{"formula": "CsF (298 K)", "source": "measured", "formation enthalpy [kJ/mol]": -530.8}
{"formula": "K2Zn(CN)4 (298 K)", "source": "measured", "formation enthalpy [kJ/mol]": -100}
{"formula": "BaCO3 (298 K)", "source": "measured", "formation enthalpy [kJ/mol]": -1219}
{"formula": "NaAlSi3O8 (albite, 298 K)", "source": "measured", "formation enthalpy [kJ/mol]": -3936.2}
{"formula": "CaF2 (fluorite, 298 K)", "source": "measured", "formation enthalpy [kJ/mol]": -1222.1}
{"formula": "ZrI2 (298 K)", "source": "measured", "formation enthalpy [kJ/mol]": -259.41}
{"formula": "SnS2 (berndtite, 298 K)", "source": "measured", "formation enthalpy [kJ/mol]": -149.8}
{"formula": "CaCl2(H2O)2 (orthorhombic, 298 K)", "source": "measured", "formation enthalpy [kJ/mol]": -1404}
{"formula": "PbSiO3 (monoclinic)", "source": "measured", "formation enthalpy [kJ/mol]": -1146}
{"formula": "MnB (orthorhombic, 298 K)", "source": "measured", "formation enthalpy [kJ/mol]": -70.7}
{"formula": "Tm(NO3)3(H2O)5 (pentahydrate)", "source": "measured", "formation enthalpy [kJ/mol]": -2721.1}
{"formula": "SeCl4 (298 K)", "source": "measured", "formation enthalpy [kJ/mol]": -188.7}